Task: give the experimental result for SiC (ceramic, 98% SiC with free Si, 2-5% porosity, 1273 K).
Answer: thermal conductivity 21 W/(m K)

Task: give the experimental result for Na3KAl4Si4O16 (polycrystal, nepheline, 298 K).
Answer: thermal conductivity 1.73 W/(m K)

Task: give the experimental result for Na (solid at melting point, 371 K).
Answer: thermal conductivity 119 W/(m K)

Task: give the experimental result for KAl2(AlSi3O10)(OH)2 (muscovite, along c).
Answer: thermal conductivity 0.6694 W/(m K)

Task: give the experimental result for Dy (in the basal plane, 150 K).
Answer: thermal conductivity 9.7 W/(m K)

Q: What thermal conductivity has been measured for WC (ceramic)?
A: 70 W/(m K).

Q: What thermal conductivity has been measured for NaAlSi2O6 (jadeite, average of literature measurements, mostly 20-35 C, 298 K)?
A: 5.6 W/(m K).

Task: give the experimental result for Si3N4 (ceramic, post-sintered reaction-bonded 1900 °C 12 h, Y2O3 + MgO additives, 298 K).
Answer: thermal conductivity 117 W/(m K)